composition & method & unit cell \\
\hline
BaSO4 (barytes) & experiment & a = 8.85 Å, b = 5.44 Å, c = 7.13 Å \\
Cu3PS4 (powder, orthorhombic) & experiment & a = 7.281 Å, b = 6.294 Å, c = 6.066 Å \\
DyFeO3 (orthorhombic perovskite type) & experiment & a = 5.3 Å, b = 5.6 Å, c = 7.62 Å \\
TcN0.75 (rocksalt-based) & experiment & a = 3.985 Å \\
NdBa2Cu3O7.16 (orthorhombic, as grown under 1 atm O2) & experiment & a = 3.855 Å, b = 3.914 Å, c = 11.736 Å \\
Sm3S4 (I-43d, Th3P4 type) & experiment & a = 8.549 Å \\
Zn3As2 (I41cd, α) & experiment & a = 11.76 Å, c = 23.65 Å \\
Pu (γ, 531 K) & experiment & a = 3.156 Å, b = 5.774 Å, c = 10.183 Å \\
TiS (R-3m, high-temperature form, NiAs superlattice) & experiment & a = 3.417 Å, c = 26.4 Å \\
Al2O3 (α) & experiment & a = 4.8 Å, c = 13 Å \\
Ti2Be17 (R-3m, α, Nb2Be17 type) & experiment & a = 7.392 Å \\
Ba(UO2)2(PO4)2(H2O)8 (P4/nmm, metauranocircite) & experiment & a = 6.96 Å, c = 16.9 Å \\
UNTe (P4/nmm, PbFCl type) & experiment & a = 3.929 Å, c = 7.617 Å \\
Mg2SiO4 (Fd-3m, ringwoodite) & experiment & a = 8.071 Å \\
Al6Si2O13 (mullite) & experiment & a = 7.55 Å \\
CuInSe2 (I-42d, chalcopyrite) & experiment & a = 5.77 Å \\
Y0.5Sc0.5CrB4 (298 K) & experiment & a = 5.919 Å, b = 11.392 Å, c = 3.415 Å \\
PON (powder, cristobalite type) & experiment & a = 4.627 Å, c = 7.004 Å \\
Mn4N (Pm-3m, Fe4N type) & experiment & a = 3.86 Å \\
CeSi2 (body-centred tetragonal) & experiment & a = 4.16 Å \\
Ag0.5Fe1.5SnS4 (Fd-3m, spinel) & experiment & a = 10.53 Å \\
Pb2Ni3Se2 (monoclinic) & experiment & b = 5.755 Å, c = 5.608 Å \\
CaAl2Si6O16(H2O)8 (P4/mmm, tschernichite) & experiment & a = 12.88 Å, c = 25.02 Å \\
Ba0.67Sn2.66In1.34O8 (hollandite, monoclinic, unique axis c) & experiment & a = 10.837 Å, b = 10.177 Å, c = 3.206 Å \\
Ti5Ge3 (P63/mcm, Mn5Si3 type) & experiment & a = 7.537 Å, c = 5.223 Å \\
CeGa3.125Pd0.875 (I4/mmm, BaAl4 type) & experiment & a = 4.309 Å, c = 10.515 Å \\
Na2Zn2TeO6 (hexagonal) & experiment & a = 5.28 Å, c = 11.294 Å \\
Pb2CO3Cl2 (P4/mbm, phosgenite) & experiment & a = 8.112 Å, c = 8.814 Å \\
(NPBr2)4 (P42/n) & experiment & a = 11.18 Å, c = 6.29 Å \\
(K0.9Na0.05)2(Al1.05Fe0.93Li0.67)2(Al0.91Si3.09)2O20((OH)0.4F0.6)4 (zinnwaldite 1M) & experiment & a = 5.296 Å, b = 9.14 Å, c = 10.096 Å \\
VO2 (tetragonal) & experiment & a = 4.54 Å \\
NdBiTe3 (R-3m, Bi2Te2S type) & experiment & a = 4.18 Å, c = 31.1 Å \\